Measured properties

- B (1s, for B): core-level binding energy (measured) 187.2 eV
- Cu (2p3/2, spectrometer calibration value, for Cu): core-level binding energy (measured) 932.2 eV
- La2(SO4)3 (3d5/2, for La): core-level binding energy (measured) 838.4 eV
- CaTiO3 (1s, for O): core-level binding energy (measured) 531.3 eV
- Yb (5p1/2, for Yb): core-level binding energy (measured) 30.5 eV
- As2O3 (1s, for O): core-level binding energy (measured) 531.5 eV
- Li2CO3 (film, 1s, component of mixed surface layer on Li, LiFSI electrolyte, for Li): core-level binding energy (measured) 55.2 eV
- Gd2O3 (4p1/2, for Gd): core-level binding energy (measured) 289 eV